Values from experiment

compound	unit cell (experimental)
Mg (99.9% Mg, annealed; pre-1947 angstrom taken as kX, 283 K)	a = 3.208 Å, c = 5.209 Å
C60 (powder, sample with fewer stacking defects)	a = 14.167 Å
TlBa2Ca3Cu4O11 (1234, nominal oxygen content)	c = 19.11 Å
CaMn2(BeSiO4)3 (trimerite)	b = 7.62 Å
Mn (β, cP20, phase stable above 727 C)	a = 6.315 Å
Sm0.667Cu3Ti4O12 (ceramic)	a = 7.4 Å
XeF6 (phase II, orthorhombic)	a = 17.01 Å, b = 12.04 Å, c = 8.57 Å
LiMnO2 (powder, orthorhombic o-LiMnO2, a shortest axis; minor Li2MnO3 present)	a = 2.82 Å, b = 5.73 Å, c = 4.6 Å
La0.2Ca0.8Co0.2Fe0.8O3 (Pm-3m, ceramic, cubic perovskite, oxygen-deficient, O content 3-delta)	a = 3.78 Å
SrCd (bcc)	a = 4.011 Å
Yb2Ni3B6 (298 K)	a = 7.627 Å
Li3PO4	a = 4.923 Å, b = 10.475 Å, c = 6.115 Å
AgAlS2 (I-42d, chalcopyrite, 298 K)	a = 5.707 Å, c = 10.28 Å
(NO)Zr(NO3)5 (I41/a, 153 K)	a = 13.705 Å, c = 25.358 Å
Al3Mg2 (Fd-3m, β)	a = 28.2 Å
TaSe2 (4H, 298 K)	a = 3.436 Å, c = 25.399 Å